Values from experiment

| composition | volume thermal expansion coefficient [10⁻⁶/K], experimental |
|---|---|
| ZnFe2O4 (Fd-3m, spinel, zero-pressure value from high-pressure/high-temperature data) | 27.5 |